Reported measurements

[measured] SiO2 (coesite, 298 K): elastic constant C15 = -36 GPa
[measured] FeSO4(H2O)7 (monoclinic, 298 K): elastic constant C15 = -2 GPa